Experimental results

| formula | Poisson's ratio, measured |
|---|---|
| Sn (polycrystal) | 0.375 |
| TiC0.91 (isotropic average from single-crystal stiffnesses, 298 K) | 0.191 |
| KAl3Si3O10(OH)2 (muscovite) | 0.23 |
| InP (F-43m, zincblende, stress and strain within {111} plane; derived from measured elastic constants, 300 K) | 0.369 |